compound	thermal conductivity (measured) [W/(cm K)]
MgO (500 K)	0.27
Al2SiO4F2 (topaz, natural colorless topaz, some OH may replace F, along c, 757.2 K)	0.0703
Zr0.838Y0.162O1.919 (ceramic, second similar specimen, corrected to zero porosity, 922.1 K)	0.0157
BeO (ceramic, 99.5% BeO)	2.2
Cr (highly purified specimen, 300 K)	0.937
Mg (293 K)	1.575
Ge (77 K)	2
Al2O3 (substrate, rounded guide value)	0.35